Zr (hcp) was studied experimentally, and its Poisson's ratio equals 0.33.
As measured, ZrNiSn (polycrystal, half-Heusler, hot-pressed) is found to have a Poisson's ratio of 0.25.
SiC was studied experimentally, and its Poisson's ratio equals 0.2.
As measured, Ni (polycrystal, unmagnetised, hard, approximate, 293 K) is found to have a Poisson's ratio of 0.31.
As measured, K is found to have a Poisson's ratio of 0.35.
As measured, LiI (Fm-3m, polycrystal, NaCl structure, Voigt-Reuss-Hill average of single-crystal constants, 298 K) is found to have a Poisson's ratio of 0.26.
As measured, Rb (body-centered cubic) is found to have a Poisson's ratio of 0.36.
As measured, ZnS (polycrystal, CVD, multispectral grade) is found to have a Poisson's ratio of 0.32.
As measured, Si (from Voigt-averaged single-crystal elastic constants) is found to have a Poisson's ratio of 0.22.
As measured, SiC is found to have a Poisson's ratio of 0.14.
Be (polycrystal, hot isostatically pressed, grade I-70H) was studied experimentally, and its Poisson's ratio equals 0.1.
Pd (polycrystal, cast rod) was studied experimentally, and its Poisson's ratio equals 0.39.